## Mn
Experimental results
cohesive energy: 67 kcal/mol

## Pt
Experimental results
cohesive energy: 135 kcal/mol

## Pd (heat of evaporation from the solid at high temperature, 1383 to 1573 K)
Experimental results
cohesive energy: 95 kcal/mol

## B (0 K)
Experimental results
cohesive energy: 134 kcal/mol

## Os (heat of atomization, 300 K)
Experimental results
cohesive energy: 187 kcal/mol

## U (enthalpy of formation of gaseous atoms at 298 K, 298 K)
Experimental results
cohesive energy: 125 kcal/mol

## Ho (hcp, heat of sublimation at 25 C, 298 K)
Experimental results
cohesive energy: 72 kcal/mol

## Yb
Experimental results
cohesive energy: 37 kcal/mol

## P4O10 (crystalline, 298 K)
Experimental results
cohesive energy: 1610 kcal/mol

## Rh (Fm-3m, A1, heat of sublimation at 298 K, 298 K)
Experimental results
cohesive energy: 132 kcal/mol

## Na (heat of sublimation)
Experimental results
cohesive energy: 26 kcal/mol

## Ca (corrected to 0 K, 0 K)
Experimental results
cohesive energy: 39 kcal/mol

## Pb (enthalpy of atomisation at 298 K, 298 K)
Experimental results
cohesive energy: 47 kcal/mol

## LiCl
Experimental results
cohesive energy: 165 kcal/mol

## Xe (solid, internal heat of sublimation, 0 K)
Experimental results
cohesive energy: 3.8 kcal/mol

## W (heat of sublimation to free atoms, 298 K)
Experimental results
cohesive energy: 203 kcal/mol